composition, source, diffusion prefactor D0 [cm²/s]
"Sn (for Au, along c, 408 to 498 K)", measured, 0.0058
"NaCl (high impurity concentration limit, for Mn, 623 to 973 K)", measured, 0.0035
"Mg2SiO4 (olivine, for O, along [100])", measured, 0.029
"ZnTe (in tellurium vapour, for Te, 1053 to 1223 K)", measured, 19000